Experimental results

Ni2SiO4 (olivine, Pbnm setting, 298 K) by measurement -> unit cell a = 4.73 Å, b = 10.12 Å, c = 5.92 Å
ZnHg3S2Cl4 (hexagonal) by measurement -> unit cell a = 7.26 Å, c = 10.85 Å
SrNa2P4O12 (P4/nbm, tetragonal) by measurement -> unit cell a = 9.84 Å, c = 5 Å
TaB2 (P6/mmm, C32) by measurement -> unit cell a = 3.09 Å, c = 3.24 Å
C20FeCl3 (stage 2 graphite intercalation compound, c-axis identity period (layer repeat)) by measurement -> unit cell c = 12.8 Å
Mn0.9Zn1.4Sn0.7O4 (Fd-3m, spinel, quenched from 1100 C) by measurement -> unit cell a = 8.63 Å
CaSi by measurement -> unit cell a = 3.92 Å, b = 4.55 Å
Ca9NiCl2(PO4)6 (H5_7 type) by measurement -> unit cell a = 9.61 Å, c = 6.89 Å